Reported measurements

- PdF2 (cubic (fluorite-type), 3d3/2, for Pd): core-level binding energy (lab-measured) 343.2 eV
- Zn (3s, for Zn): core-level binding energy (lab-measured) 139.6 eV
- LiF (2s, for F): core-level binding energy (lab-measured) 32.7 eV
- Ni (2p1/2, for Ni): core-level binding energy (lab-measured) 869.5 eV
- WO3 (4d5/2, for W): core-level binding energy (lab-measured) 248.3 eV
- La(IO3)3 (3d5/2 main line, relative to vacuum, for La): core-level binding energy (lab-measured) 843.9 eV
- Bi4Ti3O12 (ceramic, 4f5/2, C 1s reference 284.6 eV, for Bi): core-level binding energy (lab-measured) 163.8 eV
- LiNi0.5Mn0.5O2 (layered, 2p3/2, Ni2+, for Ni): core-level binding energy (lab-measured) 853.9 eV
- CuS (2s, for S): core-level binding energy (lab-measured) 225.6 eV
- In (M3 (3p3/2), for In): core-level binding energy (lab-measured) 664 eV
- Ge (L3 (2p3/2), for Ge): core-level binding energy (lab-measured) 1217 eV
- CaV2O6 (O 1s, as-received, lower-energy component of two, for O): core-level binding energy (lab-measured) 530.2 eV
- K2TiF6 (powder, 2p3/2, relative to vacuum, charging-corrected with C 1s = 290.0 eV, for K): core-level binding energy (lab-measured) 298.4 eV
- Fe2O3 (powder, γ, 2p3/2, one of two equal peaks, C 1s at 284.9 eV, sulfate-contaminated commercial pigment, for Fe): core-level binding energy (lab-measured) 710.6 eV
- Ga2O3 (C2/m, film, β, O 1s, annealed at 800 °C, for O): core-level binding energy (lab-measured) 531.5 eV
- RbCl (4p, for Rb): core-level binding energy (lab-measured) 14.6 eV